Researchers measured Ag (for CO) and found that its heat of adsorption is 13.3 kJ/mol.

Researchers measured Ni ((100) face, initial heat, low coverage, for C2H4, 300 K) and found that its heat of adsorption is 203 kJ/mol.

Researchers measured Ni (dissociative adsorption, for H2) and found that its heat of adsorption is 96 kJ/mol.

Researchers measured Mn (film, initial heat, for O2, 300 K) and found that its heat of adsorption is 630 kJ/mol.

When Fe (polycrystal, low coverage, for H2, 298 K) is measured, the heat of adsorption is 142 kJ/mol.

Researchers measured Ni ((100) face, initial heat, low coverage, for CO) and found that its heat of adsorption is 125 kJ/mol.

Researchers measured Mo (polycrystal, for O2) and found that its heat of adsorption is 719 kJ/mol.

When Mo (film, initial heat, polycrystalline evaporated film, for CO) is measured, the heat of adsorption is 310 kJ/mol.

Researchers measured Pt ((111) face, initial heat, low coverage, for O2) and found that its heat of adsorption is 300 kJ/mol.

When Ni ((111) face, fcc, initial or plateau value at low coverage, for H2) is measured, the heat of adsorption is 95 kJ/mol.

Researchers measured Cr (for C2H4) and found that its heat of adsorption is 427 kJ/mol.

When Al2O3 (differential heat near zero coverage, from helium, chromatographic adsorbent, for C2H4) is measured, the heat of adsorption is 23 kJ/mol.

Researchers measured Ni ((100) face, extrapolated to zero coverage, for CO, 300 K) and found that its heat of adsorption is 123 kJ/mol.

Researchers measured W ((110) face, desorption activation energy, beta2 state, second order, most strongly bound state, for H2) and found that its heat of adsorption is 138 kJ/mol.

Researchers measured C (powder, graphite, isosteric, zero coverage, graphitized carbon black (Carbopack C), for C6H14) and found that its heat of adsorption is 49.6 kJ/mol.

When W (physisorption, for Ar) is measured, the heat of adsorption is 7.9 kJ/mol.

Researchers measured Fe2O3 (R-3c, (01-12) face, hematite, for H2O) and found that its heat of adsorption is 118 kJ/mol.

When Pd (film, zero coverage, film with defects and steps, for H2) is measured, the heat of adsorption is 113 kJ/mol.

Researchers measured Ge (chemisorption, for O2) and found that its heat of adsorption is 551.8 kJ/mol.

When Ni ((110) face, fcc, initial or plateau value at low coverage, for H2) is measured, the heat of adsorption is 90 kJ/mol.

When Fe (initial heat of chemisorption, for O2) is measured, the heat of adsorption is 568.7 kJ/mol.

Researchers measured Pt (film, initial heat, polycrystalline evaporated film, for CO) and found that its heat of adsorption is 201 kJ/mol.

When Ir ((321) face, fcc, initial (maximum) heat, for Xe, 124 K) is measured, the heat of adsorption is 32.8 kJ/mol.

When Ni ((110) face, for H2) is measured, the heat of adsorption is 89.9 kJ/mol.

When W (chemisorption, for O2) is measured, the heat of adsorption is 814.8 kJ/mol.

Researchers measured Fe3O4 ((111) face, dissociative adsorption, for H2O) and found that its heat of adsorption is 93.8 kJ/mol.

When TiO2 (powder, molecular adsorption, for N2) is measured, the heat of adsorption is 11 kJ/mol.

Researchers measured TiO2 ((110) face, dissociative adsorption, for O2) and found that its heat of adsorption is 162 kJ/mol.

Researchers measured W (physisorption on tungsten filament, for Kr) and found that its heat of adsorption is 18 kJ/mol.

When Fe (polycrystal, low coverage, for CO2, 298 K) is measured, the heat of adsorption is 280 kJ/mol.

Researchers measured Pd ((100) face, terrace sites, vicinal 8 deg, <100> steps, zero coverage limit, for Xe) and found that its heat of adsorption is 37.6 kJ/mol.

When Ir ((100) face, fcc, initial (maximum) heat, for Xe, 118 K) is measured, the heat of adsorption is 31.5 kJ/mol.